Pd2MnIn (L21/B2) by measurement -> Néel temperature 142 K
Ho (antiferromagnetic to paramagnetic transition) by measurement -> Néel temperature 130 K
La2LiRuO6 (P21/c, double perovskite) by measurement -> Néel temperature 24 K
UCu5 (F-43m, AuBe5 type) by measurement -> Néel temperature 16.5 K
Cr (bcc, spin density wave) by measurement -> Néel temperature 312 K
Dy2O2Se (P-3m1) by measurement -> Néel temperature 8.5 K
FeOOH (goethite (α)) by measurement -> Néel temperature 367 K
UPt3 (weak antiferromagnetism) by measurement -> Néel temperature 5 K
Mn2VO(PO4)2(H2O) by measurement -> Néel temperature 20 K
NaPrMnWO6 (P21, highest of three magnetic transitions) by measurement -> Néel temperature 11 K
HoNiO3 (perovskite) by measurement -> Néel temperature 148 K
MnO (NaCl type, rhombohedrally distorted) by measurement -> Néel temperature 118 K
Er (upper limit of longitudinal-wave order) by measurement -> Néel temperature 85 K
UPd2Al3 by measurement -> Néel temperature 14.3 K
Cr (approximate) by measurement -> Néel temperature 310 K
Tm (onset of sinusoidally modulated order) by measurement -> Néel temperature 56 K